Values from experiment

Task: give the experimental result for NiSO4(H2O)6 (retgersite (tetragonal, α), calculated from measured lattice constants).
Answer: density 2.07 g/cm³